Reported measurements

When Si (at T about half the Debye temperature, calorimetric) is measured, the Debye temperature is 630 K.

When Re is measured, the Debye temperature is 450 K.